| composition | activation energy of diffusion [kJ/mol], experimental |
|---|---|
| Na (for Sn, 316 to 363 K) | 43.9 |
| Tl (β, bcc, for Tl, 513 to 573 K) | 80.2 |
| C (Fd-3m, diamond, 4He, natural carbonado, for He) | 103.5 |
| Pb (for Pb) | 116.81 |
| Si (for Sb, 1300 to 1600 K) | 380 |
| NaCl (for Hg, 720 to 820 K) | 55 |
| Pu (polycrystal, ε, for Au, 788 to 887 K) | 43.1 |
| KCl (for Eu, 700 to 820 K) | 124 |
| Fe (γ, interstitial, for H) | 39 |
| Pb (polycrystal, for Tl, 480 to 596 K) | 101.9 |
| Cu (polycrystal, extrapolated to zero solute, for Ti, 973 to 1283 K) | 196 |
| ZrSiO4 (I41/amd, zircon, natural crystals, average, post-high-temperature steps, for He) | 169 |
| Fe0.9755V0.0245 (polycrystal, for C, 1173 to 1598 K) | 170.4 |
| SeF6 (bcc, apparent NMR value, molecular self-diffusion, plastic phase, for SeF6) | 37.6 |
| Sn (for Sn, in the basal plane, 433 to 501 K) | 105.1 |
| La0.75Ca0.25CrO3 (perovskite, bulk, Sr-Ca interdiffusion, in air, for Sr, 1173 to 1673 K) | 318 |
| Zr (Im-3m, β (bcc), for O) | 118 |
| Ca5(PO4)3Cl (chlorapatite, radiogenic 4He, natural meteoritic sample, for He) | 138 |
| KBr (for Pb, 550 to 670 K) | 87.5 |
| U (gamma, for Mn, 1060 to 1211 K) | 58.2 |
| Fe (ferrite (α), ferromagnetic iron, for Mn, 973 to 1033 K) | 233.25 |
| Fe (α (bcc), interstitial diffusion, for N) | 76 |
| Se (for S, along c, 333 to 363 K) | 57.8 |
| UO2 (for Xe, 873 to 1573 K) | 164.09 |